[experimental] Ca10(PO4)6(OH)2 (hydroxyapatite, 298 K): elastic constant C33 = 180 GPa
[experimental] Be (P63/mmc, α (Mg type, hcp)): elastic constant C33 = 349 GPa
[experimental] Mg1.8Fe0.2SiO4 (olivine, 700 K): elastic constant C33 = 220.6 GPa
[experimental] MnF2 (200 K): elastic constant C33 = 169.1 GPa
[experimental] SrMoO4: elastic constant C33 = 104.19 GPa
[experimental] KAlSi3O8 (monoclinic, monoclinic, unique axis along z): elastic constant C33 = 171 GPa
[experimental] TiB2: elastic constant C33 = 432 GPa
[experimental] Tl (hexagonal, adiabatic, 298 K): elastic constant C33 = 52.8 GPa
[experimental] Fe2SiO4 (fayalite (olivine), adiabatic, recommended values, 298 K): elastic constant C33 = 232 GPa
[experimental] Si3N4 (P63/m, β, pressureless sintered polycrystal, single-crystal constants derived from X-ray elastic constants via Kröner model): elastic constant C33 = 503 GPa
[experimental] Pr (300 K): elastic constant C33 = 57.4 GPa
[experimental] SiO2 (P42/mnm, stishovite): elastic constant C33 = 775 GPa
[experimental] BaMgF4 (293 K): elastic constant C33 = 129.7 GPa
[experimental] Co: elastic constant C33 = 358.1 GPa
[experimental] (NH4)2BeF4 (190 K): elastic constant C33 = 33.77 GPa
[experimental] SiO2 (α-quartz, constant electric field, adiabatic, 300 K): elastic constant C33 = 106.2 GPa
[experimental] (NH4)2SO4 (orthorhombic, 293 K): elastic constant C33 = 35.34 GPa
[experimental] RbC24 (stage 2, 298 K): elastic constant C33 = 35.5 GPa
[experimental] U (alpha, 293 K): elastic constant C33 = 267.63 GPa
[experimental] Ag3AsS3 (trigonal, 298 K): elastic constant C33 = 36.4 GPa
[experimental] Lu (P63/mmc, hcp): elastic constant C33 = 80.9 GPa
[experimental] CdSe (P63mc, wurtzite, adiabatic, 298 K): elastic constant C33 = 84.51 GPa
[experimental] Ba2Si2TiO8 (fresnoite, constant electric field, 298 K): elastic constant C33 = 83 GPa
[experimental] TiAl (γ): elastic constant C33 = 182 GPa